Values from experiment

Sb2O3 (powder) was studied experimentally, and its density equals 5.75 g/cm³.

Ho3Al2 was studied experimentally, and its density equals 7.232 g/cm³.

As measured, HgAl2S4 (I-4, direct experimental density, not x-ray) is found to have a density of 4.08 g/cm³.

K3Co(NO2)6 (Fm-3) was studied experimentally, and its density equals 2.64 g/cm³.